Laboratory data

Li2SO4(H2O) (left crystal, Y parallel b, Z parallel c) was studied experimentally, and its piezoelectric coefficient d16 equals 3.1 pC/N.
BiB3O6 (α, 298 K) was studied experimentally, and its piezoelectric coefficient d16 equals 13.9 pC/N.